Laboratory data

Measurements on Ti0.6906Nb0.3094 (Im-3m, bcc, beta-annealed and quenched, calorimetric) yield a Debye temperature of 228 K.
Measurements on Ti0.81Mo0.19 (β, calorimetric) yield a Debye temperature of 302 K.
By experiment, one obtains for Mg2Pb (Fm-3m) a Debye temperature of 244 K.
By experiment, one obtains for Na (fit of Debye model to heat capacity, calorimetric) a Debye temperature of 172 K.
By experiment, one obtains for Fe (from T^3 range at low temperature, calorimetric) a Debye temperature of 467 K.
By experiment, one obtains for Hf8Nb33Ta34Ti11Zr14 (Im-3m, calorimetric) a Debye temperature of 238 K.
Measurements on InAs (F-43m, zincblende, calorimetric, 0 K) yield a Debye temperature of 250.9 K.
By experiment, one obtains for FeO (elastic, 298 K) a Debye temperature of 493 K.
Measurements on Mn0.95V0.05O (Fm-3m, NaCl type, defective oxygen sublattice) yield a Debye temperature of 358 K.
By experiment, one obtains for V3Si (Pm-3n, A15, irradiated by fast neutrons, 22.2e18 cm-2, calorimetric) a Debye temperature of 455 K.
Measurements on Ge (Debye fit near T = 0.3 theta, calorimetric) yield a Debye temperature of 370 K.
Measurements on Fe (bcc, mean value) yield a Debye temperature of 420 K.
Measurements on Se (low-temperature limit, calorimetric) yield a Debye temperature of 152 K.
Measurements on InSb (high-temperature limit) yield a Debye temperature of 274 K.
By experiment, one obtains for NaI (low-temperature limit, calorimetric) a Debye temperature of 164 K.
By experiment, one obtains for CdTe (bulk value) a Debye temperature of 158 K.